Te (298 K) was studied experimentally, and its density equals 6.25 g/cm³.